Ag₆HgSiSe₆ and CuBaSiTe₃ have band gaps of 1.0 and 1.65 eV, respectively.